formula, source, Néel temperature [K]
Fe0.631Cd0.369Cl2, measured, 4
"UOTe (P4/nmm, PbFCl type)", measured, 162
"MnAu2 (I4/mmm, CaC2 type, helical spin structure)", measured, 370
"Sm3Ga5O12 (Ia-3d, garnet, second of two samples)", measured, 0.922
"CeNiGe2 (Cmcm, CeNiSi2 type)", measured, 3.9
"CoO (rocksalt, bulk)", measured, 293
Cr0.967Fe0.033 (approximate), measured, 255
"FeOOH (C2/m, akaganeite (β), maximum, decreases with interstitial water content)", measured, 299
"UAs (Fm-3m, rock-salt)", measured, 126
TbB4 (P4/mbm), measured, 45
SrFeO2.9 (tetragonally distorted perovskite), measured, 80
"Gd2Ru2O7 (Fd-3m, pyrochlore)", measured, 113
"SmPdSb (P63/mmc, CaIn2 type)", measured, 18
PbVO3 (ceramic), measured, 45
MnS, measured, 150
"TbIr2Si2 (P4/nmm, CaBe2Ge2 type)", measured, 13
"Sm (α-rhomb, hexagonal sites)", measured, 106
"Cr (film, 3000 A thick sputtered film)", measured, 295
BaMnO3 (2H), measured, 59
"CaFe2As2 (orthorhombic, approximate, coincides with tetragonal-orthorhombic transition)", measured, 170
"Gd2Ni2Mg (P4/mbm, Mo2FeB2 type)", measured, 49
"Ni2MnAl (Pm-3m, B2, approximate, quenched from above B2/L21 transition)", measured, 300
"UO2 (Fm-3m, fluorite, approximate, first-order transition)", measured, 30
MnBr2(H2O)4 (monoclinic), measured, 2.1
"ErP (Fm-3m, film, NaCl type, 11 nm epitaxial layer on GaInP)", measured, 3.5
"Pr0.5Sr0.5MnO3 (film, approximate, epitaxial on LaAlO3 (100))", measured, 160
Fe0.70Ni0.15Cr0.15, measured, 21
UCu5, measured, 16
"MnNi (Fm-3m, γ)", measured, 453
Y(Mn0.6Fe0.4)12 (I4/mmm), measured, 253
"ErFeO3 (ordering of Er moments only, not Fe)", measured, 4.3
Ba2YbRuO6 (double perovskite), measured, 48